Reported measurements

When Ba0.8Na0.4Nb2O6 (at 633 nm, greatest principal value) is measured, the refractive index is 2.326.
When TlBr0.44I0.56 (at 5000 nm, KRS-5) is measured, the refractive index is 2.38.
When Mn2SiO4 (at 589 nm, olivine, greatest principal value) is measured, the refractive index is 1.797.
When Fe2(SO4)3(H2O)10 (P-1, at 589 nm, quenstedtite, greatest principal value) is measured, the refractive index is 1.594.
When MnSiO3 (at 589 nm, rhodonite, natural mineral, may contain Ca, least principal value) is measured, the refractive index is 1.72.
Researchers measured Li2SO4(H2O) (at 589 nm, monoclinic, single value) and found that its refractive index is 1.477.
When NaCa4Si8O20F(H2O)8 (at 589 nm, natroapophyllite, greatest principal value) is measured, the refractive index is 1.544.
When ZrSiO4 (I41/amd, zircon, mean over polarisations) is measured, the refractive index is 1.95.
Researchers measured Cu2SO5 (C2/m, at 589 nm, dolerophanite, middle principal value) and found that its refractive index is 1.82.
When Cr (film, at 397 nm) is measured, the refractive index is 2.
When CdSe (at 1150 nm, along c) is measured, the refractive index is 2.54.
Researchers measured Na3HP2O6(H2O)9 (at 535 nm, least principal value) and found that its refractive index is 1.4682.
Researchers measured NaLiZrSi6O15 (Cmce, at 589 nm, zektzerite, middle principal value) and found that its refractive index is 1.584.
Researchers measured Mg2SiO4 (at 589 nm, forsterite, cobalt-doped, greatest principal value) and found that its refractive index is 1.67.
When UO2SO4(H2O)3 (Pnma, greatest principal value) is measured, the refractive index is 1.593.
Researchers measured CaAl2O4 (at 589 nm) and found that its refractive index is 1.643.
Researchers measured Al2O3 (film, at 546 nm) and found that its refractive index is 1.7.
Researchers measured NiSO4(H2O)7 (at 589 nm, orthorhombic, least principal value) and found that its refractive index is 1.4693.
Researchers measured Na2CO3(H2O)10 (at 589 nm, monoclinic, greatest principal value) and found that its refractive index is 1.44.
Researchers measured HfO2 (film, at 225 nm, plasma ALD film with excess oxygen) and found that its refractive index is 2.33.
Researchers measured K4Mn(VO4)3 (at 589 nm, greatest principal value) and found that its refractive index is 1.988.
When NaOCN (R3m, at 589 nm, F5_1 type, in the basal plane) is measured, the refractive index is 1.389.
When Pb2(UO2)3(PO4)2(OH)4(H2O)5 (P21/m, at 589 nm, dumontite, middle principal value) is measured, the refractive index is 1.87.
When In2O3 (at 589 nm, cubic) is measured, the refractive index is 2.093.